Measurements on K2MoO2F4(H2O) (P21/c, F trans to O, for Mo-F) yield a bond length of 2 Å.
By experiment, one obtains for Sn3F8 (average of the three bonds in the pyramidal Sn(II) site, for Sn-F) a bond length of 2.2 Å.
By experiment, one obtains for Cs2ZnBr4 (mean, 11-coordinated Cs site I, for Cs-Br) a bond length of 4 Å.
By experiment, one obtains for K2CuCl3 (Pnma, shortest of three distances, for Cu-Cl) a bond length of 2.3 Å.
Measurements on CeO2 (for Ce-O) yield a bond length of 2.3 Å.
By experiment, one obtains for S2NAsF6 (C2/m, monoclinic, corrected for thermal motion, riding model, for S-N, 293 K) a bond length of 1.5 Å.
By experiment, one obtains for Er (α, hP2, for Er-Er, 298 K) a bond length of 3.5 Å.
Measurements on Pu2C3 (I-43d, Pu2C3 type, for Pu-Pu) yield a bond length of 3.4 Å.
By experiment, one obtains for Gd (hcp, for Gd-Gd) a bond length of 3.5 Å.
By experiment, one obtains for Ag4P2S7 (C2/c, average, Ag(1) site, for Ag-S) a bond length of 2.6 Å.
By experiment, one obtains for Cr2F5 (C2/c, average in Cr(III) octahedra, for Cr-F) a bond length of 1.9 Å.
By experiment, one obtains for PuNi2 (Fd-3m, Cu2Mg type, Ni-rich, for Pu-Ni) a bond length of 3 Å.
By experiment, one obtains for V (for V-V) a bond length of 2.6 Å.
By experiment, one obtains for Zr (Im-3m, β, bcc, for Zr-Zr, 1135 K) a bond length of 3.1 Å.
By experiment, one obtains for LiAlSi2O6 (spodumene (clinopyroxene), mean of 6 bonds, M1 site, for Al-O) a bond length of 1.9 Å.
Measurements on Ca5(PO4)3OH (apatite, mean over PO4 tetrahedron, for P-O) yield a bond length of 1.5 Å.